Reported measurements

By experiment, one obtains for In2O3 (film, 1.1e+20 carriers per cm³, Sn-doped, 10 wt% SnO2 target) an optical gap of 3.68 eV.

By experiment, one obtains for Cu3N (film, UV-vis absorption) an optical gap of 1.44 eV.

By experiment, one obtains for NiOOH (approximate, n-type, charged electrode material, optical absorption) an optical gap of 1.75 eV.

By experiment, one obtains for YbFe0.9Co0.1O3 (orthorhombic) an optical gap of 1.72 eV.